{"formula": "VN", "source": "measured", "cohesive energy [kcal/mol]": 293}
{"formula": "Be (enthalpy of atomization at 300 K, 300 K)", "source": "measured", "cohesive energy [kcal/mol]": 78}
{"formula": "Ni (fcc)", "source": "measured", "cohesive energy [kcal/mol]": 100}
{"formula": "K (sublimation enthalpy)", "source": "measured", "cohesive energy [kcal/mol]": 21.3}